Reported measurements

formula	zone-centre TO phonon (measured) [cm⁻¹]
KBr (Fm-3m, NaCl type)	118
MgO (cubic, 298 K)	402
Ge (approximate value)	300
Hg0.91Mn0.09Te (295 K)	120
Cd0.1Zn0.9Te (ZnTe-like mode, 300 K)	182
InAs (300 K)	217
Si	521
MgO (Fm-3m, cubic, 298 K)	402
CeO2 (F1u mode)	274
AlN (P63mc, wurtzite, E1)	672
NH4Cl (III, ordered CsCl type, 150 K)	183
Mg2Ge	222
RbBr (Fm-3m, NaCl structure, 300 K)	89
ZnO (P63mc, wurtzite)	414
Si (Fd-3m, polycrystal, diamond, residual Si bonding phase in reaction-bonded SiC)	521
ZnSe (ZnS structure)	207
HgSe (F-43m, cubic)	121
CsCl (298 K)	101
Si (n-type (111) wafer substrate, first-order optical phonon, 298 K)	521
LiF (300 K)	308
RbBr	88
CdSe0.35Te0.65 (F-43m, zincblende, CdSe-like mode, 300 K)	172
GaAs (intrinsic)	269
CaF2 (Fm-3m, fluorite, 298 K)	261